{"formula": "CeIr2 (for Ir)", "source": "measured", "quadrupole splitting [mm/s]": 3.9}
{"formula": "(NH4)2TeO3 (at liquid nitrogen temperature, for Te)", "source": "measured", "quadrupole splitting [mm/s]": 6.8}
{"formula": "Mg2.2Fe2.3Mn0.1Si2.9Al2.4(OH)7.9O10 (chlorite, octahedral Fe2+, area fraction 0.70, for Fe, 298 K)", "source": "measured", "quadrupole splitting [mm/s]": 2.7}
{"formula": "Li1.78FeS2 (powder, Fe site 2, for Fe)", "source": "measured", "quadrupole splitting [mm/s]": 1.4}
{"formula": "ZnFe2O4 (octahedral (B-site) Fe3+ doublet, synthetic sample, for Fe)", "source": "measured", "quadrupole splitting [mm/s]": 0.35}
{"formula": "KFe3(SO4)2(OH)6 (powder, jarosite, K-rich natural mineral, Chino mine, for Fe, 290 K)", "source": "measured", "quadrupole splitting [mm/s]": 1.3}
{"formula": "Ca0.2Fe1.8Si2O6 (pyroxene, Fe2+ at M1, 3Fe neighbours, synthetic, for Fe, 298 K)", "source": "measured", "quadrupole splitting [mm/s]": 2.6}
{"formula": "TeO2 (at liquid nitrogen temperature, for Te)", "source": "measured", "quadrupole splitting [mm/s]": 6.6}
{"formula": "Cu0.5Co0.5Fe1.97Sm0.03O4 (Fd-3m, powder, spinel, B site, magnetically split sextet, for Fe, 298 K)", "source": "measured", "quadrupole splitting [mm/s]": 0.19}
{"formula": "Rb2FeF5 (powder, for Fe, 300 K)", "source": "measured", "quadrupole splitting [mm/s]": 0.68}
{"formula": "FeS2 (pyrite, mineral in coal sample, for Fe, 298 K)", "source": "measured", "quadrupole splitting [mm/s]": 0.55}
{"formula": "Ga2Te3 (for Te)", "source": "measured", "quadrupole splitting [mm/s]": 4.5}
{"formula": "SrFe3Cr9O19 (4f2 site, paramagnetic, for Fe, 295 K)", "source": "measured", "quadrupole splitting [mm/s]": 0.38}
{"formula": "FeTiO3 (ilmenite, Fe2+, natural ilmenite in ore, for Fe)", "source": "measured", "quadrupole splitting [mm/s]": 0.66}
{"formula": "FeN0.102 (austenite (fcc), Fe with 1 N in first shell, m in second; ordered-structure fit, for Fe)", "source": "measured", "quadrupole splitting [mm/s]": 0.37}
{"formula": "CuFe6(PO4)4(OH)8(H2O)4 (chalcosiderite, Fe3+, M1,2 site, 62% area, natural mineral, for Fe, 298 K)", "source": "measured", "quadrupole splitting [mm/s]": 1.1}